Measured properties

According to lab measurements, GaAs (F-43m, zincblende) has an elastic constant C11 of 118 GPa.